compound & method & density [g/cm³] \\
\hline
Fe0.942Si0.058 (3 wt% Si) & experiment & 7.7 \\
Ru & experiment & 13 \\
Ni(NO3)2(H2O)6 (triclinic, 298 K) & experiment & 2 \\
K4Mn0.25Cd0.75Cl6 (293 K) & experiment & 2.5 \\